Measured properties

Experiments find that ZnO (P63mc, wurtzite, along c) has an electronic permittivity of 3.72.
Experiment gives CaSO4(H2O)2 (gypsum, at optical frequencies, along c) an electronic permittivity of 2.34.
Experiment gives CsF an electronic permittivity of 2.16.
Experiments find that AlP (cubic) has an electronic permittivity of 7.4.
Experiments find that Si has an electronic permittivity of 12.1.
Experiments find that TiO2 (P42/mnm, rutile, along c, 298 K) has an electronic permittivity of 8.427.
Experiment gives MoO3 (α, from fit of IR dielectric function, along [001]) an electronic permittivity of 6.07.
Experiment gives ZnSnP2 (I-42d, chalcopyrite, in the basal plane) an electronic permittivity of 8.1.
Experiment gives CuBr an electronic permittivity of 4.08.
Experiment gives RbI (Fm-3m, rock salt) an electronic permittivity of 2.7.
Experiments find that PbS (298 K) has an electronic permittivity of 18.5.
Experiments find that RbBr (Fm-3m, NaCl structure) has an electronic permittivity of 2.33.
Experiments find that NaF (Fm-3m, rock-salt, square of optical refractive index) has an electronic permittivity of 1.74.
Experiment gives BaS an electronic permittivity of 4.21.
Experiment gives HgIn2Te4 (I-42m, defect stannite, in the basal plane, 300 K) an electronic permittivity of 8.57.
Experiments find that RbCl (Fm-3m, NaCl type) has an electronic permittivity of 2.2.
Experiment gives CuAl0.8Ga0.2Se2 (from reflectivity at 3000-4000 cm-1, in the basal plane) an electronic permittivity of 6.12.
Experiments find that Sb2Se3 (along a, 300 K) has an electronic permittivity of 13.7.
Experiments find that TlCl (Pm-3m, CsCl type) has an electronic permittivity of 5.1.
Experiments find that CdSiAs2 (I-42d, chalcopyrite, in the basal plane) has an electronic permittivity of 11.6.
Experiment gives GaAs (ZnS structure, 4 K) an electronic permittivity of 10.9.
Experiment gives ZnTe (F-43m, zincblende) an electronic permittivity of 7.8.
Experiments find that Pb0.64Sn0.36Te (4.8e+18 carriers per cm³, p-type, 300 K) has an electronic permittivity of 50.
Experiments find that CdS (P63mc, wurtzite) has an electronic permittivity of 5.4.
Experiment gives GaP0.417As0.583 (87 K) an electronic permittivity of 9.8382.
Experiment gives Ge (cubic) an electronic permittivity of 16.
Experiments find that AlP (F-43m, zinc-blende) has an electronic permittivity of 7.5.
Experiment gives InAs (298 K) an electronic permittivity of 11.6.
Experiments find that AgGaTe2 (I-42d, chalcopyrite, in the basal plane) has an electronic permittivity of 11.86.
Experiment gives (C59N)2 (film, azafullerene dimer, approximate, zero-energy limit of energy-loss function) an electronic permittivity of 5.6.
Experiment gives TlCl an electronic permittivity of 5.1.
Experiments find that KF (square of refractive index) has an electronic permittivity of 1.85.